Measured properties

Researchers measured Fe53Mo47 (P42/mnm, sigma) and found that its unit cell is a = 9.178 Å, c = 4.794 Å.
When TiO2 (powder, TiO2(B)) is measured, the unit cell is a = 12.186 Å, b = 3.745 Å, c = 6.53 Å.
Researchers measured Mg12YZn (γ 14H, precipitate in Mg alloy) and found that its unit cell is a = 11.1 Å, c = 36.5 Å.
Researchers measured Pt2Al3 (P-3m1, Ni2Al3 type) and found that its unit cell is a = 4.208 Å, c = 5.172 Å.